Laboratory data

According to lab measurements, ZnO (ceramic, sintered, density 5.28 g/cm3, 361 K) has a thermal conductivity of 0.25 W/(cm K).

In the laboratory, Ti (1800 K) shows a thermal conductivity of 0.27 W/(cm K).

In the laboratory, Na0.513WO3 (along [100], 685 K) shows a thermal conductivity of 0.34 W/(cm K).

In the laboratory, Ti (20 K) shows a thermal conductivity of 0.23 W/(cm K).

In the laboratory, C (graphite, pyrolytic graphite, along c, 273.2 K) shows a thermal conductivity of 0.064 W/(cm K).

According to lab measurements, In (250 K) has a thermal conductivity of 0.88 W/(cm K).

According to lab measurements, KBr0.49Cl0.51 (9.4 K) has a thermal conductivity of 0.2 W/(cm K).

In the laboratory, BeO (polycrystal, recommended values, 99.5% pure, 98% dense, 300 K) shows a thermal conductivity of 2.7 W/(cm K).

According to lab measurements, Si (lattice part, 300 K) has a thermal conductivity of 1.6 W/(cm K).

According to lab measurements, ZnO (ceramic, sintered, density 5.28 g/cm3, second run, 327.5 K) has a thermal conductivity of 0.28 W/(cm K).

According to lab measurements, C (Fd-3m, diamond, natural type IIa, averaged literature data, 300 K) has a thermal conductivity of 22 W/(cm K).

In the laboratory, ZnSO4(H2O)7 (0.25 wt% FeSO4·7H2O impurity, second cooling run, 3.3 K) shows a thermal conductivity of 0.83 W/(cm K).